Y0.9Pr0.1Ba2Cu3O6.64 (ceramic, orthorhombic, onset) | experimental | superconducting temperature 84 K
Be (P63/mmc, hcp) | experimental | superconducting temperature 0.03 K
YBa2Cu3O7 (film, depressed Tc, laser-deposited film on SrTiO3) | experimental | superconducting temperature 88 K
FeSe (undoped parent) | experimental | superconducting temperature 8 K
Eu1.4Ba1.6Cu3O7.18 (tetragonal 1-2-3, zero resistance) | experimental | superconducting temperature 13 K
HgBa2Ca3Cu4O10 (Hg-1234, onset, annealed in 2000 bar oxygen, optimally doped, unspecified excess oxygen) | experimental | superconducting temperature 125 K
Nb2N (hexagonal) | experimental | superconducting temperature 8.6 K
Sc0.171Zr0.171Nb0.171Ta0.171Rh0.1575Pd0.1575 (Pm-3m, CsCl-type) | experimental | superconducting temperature 6.2 K
Bi2Sr2CaCu2O8 (film, low-Tc phase (2212), zero resistance, c-axis oriented thick film on MgO, main phase 2212, nominal oxygen content) | experimental | superconducting temperature 80 K
PrMo6Se8 (Chevrel phase, upper end of transition width, zero pressure) | experimental | superconducting temperature 9.16 K
MoOs (P42/mnm, D8b) | experimental | superconducting temperature 5.2 K
Rh0.24Sc0.76 | experimental | superconducting temperature 0.92 K